[measured] Pd ((100) face, for CO, 298 K): heat of adsorption = 36 kcal/mol
[measured] Ni (film, initial value, for CO, 298 K): heat of adsorption = 35 kcal/mol
[measured] BN (powder, hexagonal, converted to 0 K, heterogeneous surface, for n-C5H12): heat of adsorption = 10.5 kcal/mol
[measured] Ni0.06Mg0.94O ((100) face, NO on Ni sites, approximate, for NO): heat of adsorption = 15 kcal/mol
[measured] Ir ((111) face, binding energy of adsorbate to surface, for CO): heat of adsorption = 34 kcal/mol
[measured] Ni ((100) face, initial, zero coverage, for CO): heat of adsorption = 30 kcal/mol
[measured] Pd (Fm-3m, (111) face, fcc, for NO): heat of adsorption = 31 kcal/mol
[measured] Ag ((110) face, bond energy relative to gaseous O atom, for O): heat of adsorption = 79.5 kcal/mol
[measured] Ta (metal-hydrogen bond energy, relative to free H atoms, for H): heat of adsorption = 71.1 kcal/mol
[measured] Pt (region around (110), initial low coverage (maximum value), for Xe): heat of adsorption = 7.1 kcal/mol
[measured] Ag (powder, for O2, 773 K): heat of adsorption = 41.8 kcal/mol
[measured] Pd ((111) face, binding energy of adsorbate to surface, for H): heat of adsorption = 62 kcal/mol
[measured] MnO2 (van der Waals adsorption, for CO2, 293 K): heat of adsorption = 5.5 kcal/mol
[measured] Cr2O3 (chemisorption, low coverage, surface pre-reduced in hydrogen, for H2, 298 K): heat of adsorption = 36 kcal/mol
[measured] Ru ((101) face, bond energy relative to gaseous O atom, for O): heat of adsorption = 95.4 kcal/mol
[measured] Rh (for O2): heat of adsorption = 76 kcal/mol
[measured] W ((100) face, desorption energy as Cl atoms, coverage-independent, for Cl): heat of adsorption = 82 kcal/mol
[measured] C (powder, graphite, graphitized carbon black MT (3100), isosteric, extrapolated to zero coverage, approximate, for Xe): heat of adsorption = 4 kcal/mol
[measured] W (polycrystal, desorption activation energy, state 1, nonactivated adsorption, for Cd): heat of adsorption = 41 kcal/mol
[measured] Pd (initial heat of adsorption, for CO): heat of adsorption = 43 kcal/mol
[measured] Cr2O3 (chemisorption, separated from physisorption, for CO, 90 K): heat of adsorption = 12 kcal/mol
[measured] Rh ((111) face, fcc, initial heat, low coverage, for CO): heat of adsorption = 31 kcal/mol
[measured] Pd ((111) face, binding energy relative to free H atoms, sites near steps on stepped surface, for H): heat of adsorption = 64.5 kcal/mol
[measured] Mo (atomically clean surface, for N): heat of adsorption = 155 kcal/mol
[measured] Pt ((111) face, initial heat at zero coverage, for CO): heat of adsorption = 29.6 kcal/mol
[measured] Pd ((111) face, binding energy relative to free H atoms, flat surface, for H): heat of adsorption = 63 kcal/mol
[measured] Ni ((111) face, bond energy relative to gaseous O atom, for O): heat of adsorption = 112.1 kcal/mol
[measured] Cr2O3 (chemisorption, for H2, 611 to 648 K): heat of adsorption = 27 kcal/mol
[measured] Ta (per H atom, polycrystalline filament, for H, 1500 K): heat of adsorption = 71 kcal/mol
[measured] Fe ((100) face, initial heat, low coverage, for N2): heat of adsorption = 53 kcal/mol
[measured] Ti (integral heat, almost independent of coverage, for CO): heat of adsorption = 150 kcal/mol
[measured] Mo (film, zero coverage, for H2, 293 K): heat of adsorption = 40 kcal/mol